Values from experiment

compound, source, refractive index
"ZrSiO4 (I41/amd, at 589.3 nm, zircon, 293 K)", measured, 1.923
"C (Fd-3m, at 300 nm, diamond)", measured, 2.54
"Ba2NaNb5O15 (tungsten bronze type, ordinary index n0)", measured, 2.37
"Ca6Si2O7(OH)6 (P-3, at 589 nm, jaffeite, along c)", measured, 1.604
"SrAl3(PO4)2(OH)5(H2O) (at 589 nm, goyazite, along c)", measured, 1.639
CsH2AsO4 (along c), measured, 1.532
ZnO (approximate), measured, 2
"CaAl2Si2O8 (P-1, at 589 nm, anorthite, least principal value)", measured, 1.575
"NaAl(SO4)2(H2O)12 (at 589 nm, cubic)", measured, 1.4388
"Bi12TiO20 (at 514 nm, sillenite, 298 K)", measured, 2.65
"CaCO3 (R-3c, calcite, extraordinary ray, along c)", measured, 1.4864
"Y3Al5O12 (Ia-3d, ceramic, at 1064 nm, garnet, Nd-doped, transparent ceramic)", measured, 1.82
BeO, measured, 1.719
"Al2O3 (at 589 nm, ruby, Cr-doped)", measured, 1.76
CaF2 (near infrared transmission peak), measured, 1.41
"CaMgSiO4 (Pnma, at 589 nm, monticellite, middle principal value)", measured, 1.649
"CaAl3(PO4)2(OH)5(H2O) (at 589 nm, crandallite, triclinic dimorph, middle principal value)", measured, 1.608
"PtBr2I2 (at 589 nm, greatest principal value)", measured, 2.09
"Al2O3 (R-3c, at 500 nm, sapphire, in the basal plane)", measured, 1.77
RbCl (at 2000 nm), measured, 1.479
"Al2O3 (R-3c, at 589 nm, corundum, ruby and sapphire)", measured, 1.77
"KY3F10 (Fm-3m, at 600 nm, cubic, 300 K)", measured, 1.4856
"FeAl(PO4)(OH)2(H2O) (Aea2, at 589 nm, childrenite, middle principal value)", measured, 1.683
"(NaPO3)3(H2O)6 (at 589 nm, middle principal value)", measured, 1.442
"Pb5(PO4)3Cl (at 589 nm, pyromorphite, natural mineral, along c)", measured, 2.048
"LiSc(SO4)2(H2O)2 (at 589 nm, least principal value)", measured, 1.503
"B (R-3m, at 1000 nm, β-B)", measured, 3.2
"V2O5 (film, at 400 nm, sol-gel, sol synthesized at 55 °C, annealed 320 °C)", measured, 2.04
ZnTe (at 589 nm), measured, 3.05
"LiNbO3 (at 404.7 nm, doped with 5 mol% MgO, Li/Nb = 0.946 (congruent melt), in the basal plane)", measured, 2.4247
"PbTiO3 (at 632.8 nm, in the basal plane, 298 K)", measured, 2.6676
"Al2O3 (R-3c, at 7143 nm, corundum, in the basal plane, 298 K)", measured, 1.459